Experimental results

By experiment, one obtains for UO2 (Fm-3m, polycrystal, fluorite, 298 K) a Young's modulus of 205 GPa. By experiment, one obtains for Cu (polycrystal, cold-rolled textured sheet, along 90 deg to rolling direction) a Young's modulus of 137 GPa. By experiment, one obtains for SiC (fibre, typical value) a Young's modulus of 400 GPa. By experiment, one obtains for Tc (P63/mmc, polycrystal, hcp, 78 K) a Young's modulus of 328 GPa. Measurements on TiC (whisker) yield a Young's modulus of 430 GPa. Measurements on Cu6Sn5 yield a Young's modulus of 117 GPa. Measurements on Ca yield a Young's modulus of 25 GPa. Measurements on Hf (644 K) yield a Young's modulus of 97 GPa. Measurements on Al2O3 (ceramic, commercial AD-995 alumina, specific gravity 3.84, not fully dense) yield a Young's modulus of 359 GPa. Measurements on TiC (298 K) yield a Young's modulus of 462 GPa. By experiment, one obtains for Pt (Fm-3m, fcc) a Young's modulus of 174 GPa. Measurements on Cu46.5Zr46.5Al7 (amorphous, as-cast bulk metallic glass) yield a Young's modulus of 119 GPa. By experiment, one obtains for NaCl (halite) a Young's modulus of 38 GPa.